Experimental results

formula & method & Schottky barrier for electrons [eV] \\
\hline
Si ((111) face, n-type, with Mo) & experiment & 0.57 \\